Measured properties

As measured, Au (fcc, self-diffusion, for Au) is found to have an activation energy of diffusion of 1.8 eV.
Ge (approximate, trap-assisted diffusion, for Co) was studied experimentally, and its activation energy of diffusion equals 1 eV.
As measured, Si (low dopant concentration, for Si, 973 to 1573 K) is found to have an activation energy of diffusion of 4.9 eV.
As measured, W (for W) is found to have an activation energy of diffusion of 5.5 eV.
As measured, Bi2Te3 (for Sn, 533 to 773 K) is found to have an activation energy of diffusion of 0.5 eV.
V (bcc, dilute limit, for T) was studied experimentally, and its activation energy of diffusion equals 0.092 eV.
As measured, NaCl (high impurity concentration limit, migration energy only, for Zn, 823 to 1053 K) is found to have an activation energy of diffusion of 0.51 eV.
Si (vacancy contribution to self-diffusion, for Si) was studied experimentally, and its activation energy of diffusion equals 4.86 eV.
Fe (0.02 wt% C, for C, 238 to 473 K) was studied experimentally, and its activation energy of diffusion equals 0.87162 eV.
Ge (for Al, 1023 to 1123 K) was studied experimentally, and its activation energy of diffusion equals 3.24 eV.
As measured, Ag (dilute, for Zn, 913 to 1198 K) is found to have an activation energy of diffusion of 1.81 eV.
As measured, Co (for D, 873 to 1423 K) is found to have an activation energy of diffusion of 0.55 eV.
Al2O3 (R-3c, α (sapphire), Ti-doped, for O, 1473 to 1773 K) was studied experimentally, and its activation energy of diffusion equals 5.1 eV.
V (Im-3m, bcc, for O) was studied experimentally, and its activation energy of diffusion equals 1.258 eV.
SiC (P63mc, 6H, approximate, n-type, H-implanted region with implantation damage, for H) was studied experimentally, and its activation energy of diffusion equals 3.5 eV.
As measured, Fe (α and δ, dilute solution, for Co, 1073 to 1773 K) is found to have an activation energy of diffusion of 2.68 eV.
As measured, YH1.92 (intermediate-temperature region, from jump frequency, for H, 280 to 370 K) is found to have an activation energy of diffusion of 0.308 eV.
Tl (hexagonal, for Tl) was studied experimentally, and its activation energy of diffusion equals 0.98 eV.
As measured, SiO2 (amorphous, film, network oxygen diffusion, for O) is found to have an activation energy of diffusion of 4.7 eV.
Se (amorphous, for Tl) was studied experimentally, and its activation energy of diffusion equals 0.35 eV.
InSb (for Co, 693 to 773 K) was studied experimentally, and its activation energy of diffusion equals 0.39 eV.
InSb (for Hg) was studied experimentally, and its activation energy of diffusion equals 1.17 eV.
As measured, CdSe (chemical interdiffusion, Cd into CdSe, Cd-rich atmosphere, for Cd, 1173 to 1373 K) is found to have an activation energy of diffusion of 4 eV.
As measured, Si (H+ charge state, bond-centred site, for H) is found to have an activation energy of diffusion of 0.48 eV.